V (sublimation energy) | experimental | cohesive energy 5.3 eV per atom
Ni (0 K) | experimental | cohesive energy 4.4 eV per atom
CrO2 | experimental | cohesive energy 5.2 eV per atom
Kr (solid, heat of sublimation) | experimental | cohesive energy 0.12 eV per atom